Reported measurements

Q: What unit cell has been measured for U (β, 993 K)?
A: a = 10.763 Å, c = 5.652 Å.

Task: give the experimental result for Bi2Sr2CaCu2O8 (orthorhombic Bi-2212).
Answer: unit cell a = 5.413 Å

Task: give the experimental result for Os (P63/mmc, hcp, 300 K).
Answer: unit cell a = 2.734 Å, c = 4.317 Å

Task: give the experimental result for VC (fcc).
Answer: unit cell a = 4.16 Å

Q: What unit cell has been measured for La1.85Sr0.15CuO4 (film, epitaxial film on SrTiO3, in-plane tensile strain)?
A: a = 3.837 Å, c = 13.18 Å.

Task: give the experimental result for PrMo6S8 (R-3, rhombohedral, hexagonal axes).
Answer: unit cell a = 9.1 Å, c = 11.44 Å

Task: give the experimental result for GdPS (orthorhombic, PbFCl-derived).
Answer: unit cell a = 5.41 Å, b = 5.37 Å, c = 16.76 Å

Task: give the experimental result for CaThO3 (perovskite, pseudocubic cell).
Answer: unit cell a = 8.74 Å

Task: give the experimental result for La3Ba3Cu6O14.1 (P4/mmm, powder, oxygen-defect perovskite).
Answer: unit cell a = 5.53 Å, c = 11.72 Å

Task: give the experimental result for Ag2Se (orthorhombic, 473 K).
Answer: unit cell a = 4.364 Å, b = 7.078 Å, c = 7.9 Å

Task: give the experimental result for Li (Fm-3m, fcc, 78 K).
Answer: unit cell a = 4.404 Å

Task: give the experimental result for H3BO3 (P32, orthoboric acid-T, ABC stacked, 297 K).
Answer: unit cell a = 7.045 Å, c = 9.561 Å